Laboratory data

VI2 (P-3m1, CdI2 type) was studied experimentally, and its unit cell equals a = 4.06 Å, c = 6.75 Å.
Ba(Ce0.5Pa0.5)O3 ((NH4)3FeF6 type ordered perovskite) was studied experimentally, and its unit cell equals a = 8.8 Å.
Cu2BaSnS4 (trigonal) was studied experimentally, and its unit cell equals a = 6.37 Å.
LiBa4(BN2)3 (cubic) was studied experimentally, and its unit cell equals a = 7.88 Å.
K2Mn2(SO4)3 (P213, langbeinite, 298 K) was studied experimentally, and its unit cell equals a = 10.11 Å.
As measured, TaC is found to have a unit cell of a = 4.46 Å.
As measured, Hg0.8Pb0.2Ba2Ca2Cu3O8 (P4/mmm, tetragonal) is found to have a unit cell of a = 3.85 Å, c = 15.83 Å.
Ac2S3 (cubic Ce2S3 type) was studied experimentally, and its unit cell equals a = 8.97 Å.
As measured, ZrSi0.9As0.4Te0.7 is found to have a unit cell of a = 3.75 Å, c = 8.55 Å.
As measured, MnNH4PO4(H2O) is found to have a unit cell of a = 5.74 Å, b = 4.91 Å, c = 8.82 Å.
As measured, LiNiO2 (rhombohedral, hexagonal axes) is found to have a unit cell of a = 2.88 Å, c = 14.2 Å.
As measured, USi3 (Pm-3m, AuCu3 type, given as U-U distance) is found to have a unit cell of a = 4.04 Å.